## Zn3V2TeO10 (monoclinic, from X-ray cell)
Measured results
density: 4.4 g/cm³